Laboratory data

Researchers measured Fe2O3 (R-3c, polycrystal, α-corundum structure) and found that its transverse speed of sound is 4.16 km/s.
When TlGaSe2 (along [100], 293 K) is measured, the transverse speed of sound is 0.767 km/s.
When Al2O3 (ceramic, AD995 alumina, density 3.88 g/cm3) is measured, the transverse speed of sound is 6.25 km/s.
When CdS (hexagonal, displacement parallel to c, in the basal plane, 300 K) is measured, the transverse speed of sound is 1.7 km/s.
Researchers measured Na0.44Ca0.56Al1.56Si2.44O8 (plagioclase, displacement along [001], along [010]) and found that its transverse speed of sound is 2.8 km/s.
Researchers measured AgBr (along [100], 293 K) and found that its transverse speed of sound is 1.05 km/s.
Researchers measured KMg3AlSi3O10(OH)2 (phlogopite, displacement along [1-10]; density 2.82 g/cm3, along [110]) and found that its transverse speed of sound is 5.11 km/s.
When Fe2O3 (hematite) is measured, the transverse speed of sound is 4.3 km/s.
When MnF2 (polarised along [010], along [100], 4.2 K) is measured, the transverse speed of sound is 4.4 km/s.
When W (along [100], 293 K) is measured, the transverse speed of sound is 2.81 km/s.
Researchers measured CsI (along [100], 293 K) and found that its transverse speed of sound is 1.17 km/s.
Researchers measured Bi12GeO20 (piezoelectrically excited pure shear mode, along [100]) and found that its transverse speed of sound is 1.646 km/s.